Laboratory data

| composition | heat of adsorption [kcal/mol], experimental |
|---|---|
| C (powder, graphite, graphitized thermal carbon black, for ethanol, 373 K) | 6.9 |
| Pd (film, initial heat at zero coverage, evaporated film, for H2) | 27 |